{"formula": "Si (acceptor, gold level Au(2), for Au)", "source": "measured", "defect level below the conduction band [eV]": 0.54}
{"formula": "Ge (donor, singlet ground state, for P)", "source": "measured", "defect level below the conduction band [eV]": 0.0125}
{"formula": "AlSb (F-43m, zincblende, donor, for Te)", "source": "measured", "defect level below the conduction band [eV]": 0.07}
{"formula": "Cs2O (donor, from conductivity activation energy, for excess Cs)", "source": "measured", "defect level below the conduction band [eV]": 0.25}
{"formula": "InP (electron trap, as-grown LEC n-type, for P vacancy)", "source": "measured", "defect level below the conduction band [eV]": 0.45}
{"formula": "Si (donor, thermal ionization energy, for Sb)", "source": "measured", "defect level below the conduction band [eV]": 0.039}
{"formula": "Si (donor, interstitial, for Re)", "source": "measured", "defect level below the conduction band [eV]": 0.35}
{"formula": "Si (interstitial donor, for Li)", "source": "measured", "defect level below the conduction band [eV]": 0.03}